Na3AlF6 was studied experimentally, and its unit cell equals a = 5.39 Å, b = 5.59 Å, c = 7.76 Å.